Laboratory data

Measurements on CsCr(SO4)2(H2O)12 (at 431 nm, alum, relative to air, 279 to 285 K) yield a refractive index of 1.4928.
Measurements on MgF2 (P42/mnm, at 643.85 nm, sellaite, in the basal plane, 292.65 K) yield a refractive index of 1.3768.